Measured properties

compound & method & Grüneisen parameter \\
\hline
Hg2Cl2 (tetragonal, isotropic Hill average from single-crystal elastic constants, 298 K) & experiment & 1.38 \\
Ag (derived from expansion, compressibility and heat capacity) & experiment & 2.4 \\